Researchers measured Pb (polycrystal, derived from measured Young's and bulk moduli, 298 K) and found that its Poisson's ratio is 0.434. When Mn2SiO4 (isotropic aggregate average, 700 K) is measured, the Poisson's ratio is 0.317. Researchers measured SrO (Hill average of single-crystal elastic constants, 80 K) and found that its Poisson's ratio is 0.208. Researchers measured Cu (approximate engineering value, 293 K) and found that its Poisson's ratio is 0.35. Researchers measured ZrO2 (monoclinic) and found that its Poisson's ratio is 0.337. Researchers measured Pb (polycrystal, annealed) and found that its Poisson's ratio is 0.43. Researchers measured Mo (quasi-isotropic, 298 K) and found that its Poisson's ratio is 0.2935. When CeB6 (from elastic constants, c12/(c11+c12), along [100], 200 K) is measured, the Poisson's ratio is 0.033. Researchers measured KF (Fm-3m, rock salt, Hill average of single-crystal constants, 295 K) and found that its Poisson's ratio is 0.275. Researchers measured C (diamond, indenter tip value used in nanoindentation analysis) and found that its Poisson's ratio is 0.07. Researchers measured Pu (polycrystal, α, extrapolated to X-ray density, 303 K) and found that its Poisson's ratio is 0.15. Researchers measured Li (Im-3m, polycrystal, bcc, derived from measured elastic moduli) and found that its Poisson's ratio is 0.36.